Laboratory data

KBrO3 (298 K) | experimental | formation enthalpy -86 kcal/mol
CsF (from solid metal and gaseous halogen) | experimental | formation enthalpy -132 kcal/mol
Fe0.96O (298 K) | experimental | formation enthalpy -64 kcal/mol
UO3(H2O) (α, 298 K) | experimental | formation enthalpy -365 kcal/mol
Ag2SeO3 (298 K) | experimental | formation enthalpy -87 kcal/mol
ZrB2 (reference value adopted for thermochemical estimates) | experimental | formation enthalpy -77 kcal/mol
LiH (second-law value, 298 K) | experimental | formation enthalpy -22 kcal/mol
UBe13 (face-centered cubic, 298 K) | experimental | formation enthalpy -39 kcal/mol
MgZn2 (298 K) | experimental | formation enthalpy -7.8 kcal/mol
AgCl (298 K) | experimental | formation enthalpy -29 kcal/mol
V2O3 (298 K) | experimental | formation enthalpy -290 kcal/mol
Be3N2 (α, 298 K) | experimental | formation enthalpy -141 kcal/mol